Measured properties

By experiment, one obtains for Ga (α-Ga) an elastic constant C13 of 33 GPa.
By experiment, one obtains for Al2O3 (R-3c, corundum, 900 K) an elastic constant C13 of 109.6 GPa.